The valence and conduction bands of barium metatantalate (BaTa2O6) are separated by about 4.1 eV.

For Ag2BaSiS4, $E_g$ = 2.2 eV.